Experimental results

When ErRh4B4 (approximate; onset of magnetic order in a reentrant superconductor) is measured, the Curie temperature is 0.98 K.
When Gd0.8Y0.2 is measured, the Curie temperature is 254 K.
When CuCr2S4 (Fd-3m, spinel) is measured, the Curie temperature is 377 K.
When NpAs2 (P4/nmm, ZrSiS type, transition from antiferromagnetic state) is measured, the Curie temperature is 18 K.
Researchers measured Fe1.86Mn1.14Si and found that its Curie temperature is 183 K.
Researchers measured Lu2Co17 and found that its Curie temperature is 1210 K.
When EuPd2 (approximate) is measured, the Curie temperature is 80 K.
Researchers measured Co17Gd2 and found that its Curie temperature is 1212 K.
Researchers measured Cr7Te8 (ordered) and found that its Curie temperature is 332 K.
Researchers measured La2Fe14B (tetragonal R2Fe14B) and found that its Curie temperature is 530 K.
Researchers measured Zn0.85Co0.15O (P63mc, film, wurtzite, approximate, poorly reproducible) and found that its Curie temperature is 300 K.
When La0.6Eu0.05Ca0.3Sr0.05MnO3 (Pnma, ceramic, orthorhombic perovskite) is measured, the Curie temperature is 205 K.
Researchers measured GdIr2 and found that its Curie temperature is 88 K.
Researchers measured Nd0.67Ba0.33Mn0.98Fe0.02O3 (polycrystal) and found that its Curie temperature is 131 K.
When Mn1.00Fe0.86Co0.09P0.51Si0.45B0.04 (on heating, in 1 T, first-order transition) is measured, the Curie temperature is 304 K.
Researchers measured FeSi0.5Ge0.5 (P213, polycrystal, cubic FeSi type, rough estimate from susceptibility) and found that its Curie temperature is 50 K.
When La0.65Ca0.3Ag0.05MnO3 (Pnma, powder, orthorhombic perovskite, in 50 mT field) is measured, the Curie temperature is 254 K.
Researchers measured Co0.65Zn0.35Fe2O4 (Fd-3m, ceramic, spinel, approximate) and found that its Curie temperature is 640 K.
When La2CoMnO6 is measured, the Curie temperature is 230 K.
When Ni87.9Co0.5Mn11.4 (polycrystal, slowly cooled, ordered) is measured, the Curie temperature is 482 K.
Researchers measured Ce3Al11 (La3Al11 type, further magnetic transition at 3.2 K) and found that its Curie temperature is 6.2 K.
When La0.75Ca0.08Sr0.17MnO3 is measured, the Curie temperature is 336 K.
When HoFe10V2 is measured, the Curie temperature is 525 K.
Researchers measured Mg1.65Fe0.7Ti0.65O4 (spinel, slowly cooled) and found that its Curie temperature is 170 K.